{"formula": "PuO2 (973 K)", "source": "measured", "linear thermal expansion coefficient [10⁻⁶/K]": 12.54}
{"formula": "ThN", "source": "measured", "linear thermal expansion coefficient [10⁻⁶/K]": 7.38}
{"formula": "AgGaSe2 (tetragonal, along c)", "source": "measured", "linear thermal expansion coefficient [10⁻⁶/K]": -15}
{"formula": "Ho (along c, 100 K)", "source": "measured", "linear thermal expansion coefficient [10⁻⁶/K]": -70}
{"formula": "Al2O3 (ceramic, commercial sintered alumina, 99.7 wt% Al2O3, 293 to 773 K)", "source": "measured", "linear thermal expansion coefficient [10⁻⁶/K]": 7.3}
{"formula": "HfC (Fm-3m, NaCl type, 298 to 1273 K)", "source": "measured", "linear thermal expansion coefficient [10⁻⁶/K]": 6.25}
{"formula": "Th0.583Sm0.417O1.7915 (mean, solid solution, 298 to 2000 K)", "source": "measured", "linear thermal expansion coefficient [10⁻⁶/K]": 11.16}
{"formula": "MgAl2O4 (spinel, 293 to 1273 K)", "source": "measured", "linear thermal expansion coefficient [10⁻⁶/K]": 8.5}
{"formula": "SiO2 (β-quartz, mean coefficient on heating, labelled alpha-1000; bulk linear, not along one axis)", "source": "measured", "linear thermal expansion coefficient [10⁻⁶/K]": 0}
{"formula": "SrB2O4 (along b)", "source": "measured", "linear thermal expansion coefficient [10⁻⁶/K]": 3}
{"formula": "Fe2B (I4/mcm, CuAl2 type, 373 to 1073 K)", "source": "measured", "linear thermal expansion coefficient [10⁻⁶/K]": 9.2}
{"formula": "Au (99.9% Au, 293 K)", "source": "measured", "linear thermal expansion coefficient [10⁻⁶/K]": 14.2}
{"formula": "Pu (α, 298 K)", "source": "measured", "linear thermal expansion coefficient [10⁻⁶/K]": 47}
{"formula": "Ta (1773 K)", "source": "measured", "linear thermal expansion coefficient [10⁻⁶/K]": 8}
{"formula": "La0.98Sr0.02NbO4 (I41/a, tetragonal scheelite-type, average above the monoclinic-tetragonal transition; slightly oxygen-deficient (O4-delta))", "source": "measured", "linear thermal expansion coefficient [10⁻⁶/K]": 8}
{"formula": "Ta (Im-3m, bcc)", "source": "measured", "linear thermal expansion coefficient [10⁻⁶/K]": 6}